| compound | density [kg/m³], lab-measured |
|---|---|
| Er (600 K) | 8970 |